Values from experiment

composition	thermal conductivity (measured) [W/(m K)]
Lu1.94Yb0.06O3 (Ia-3, bixbyite, 3 mol% Yb doped, 298 K)	11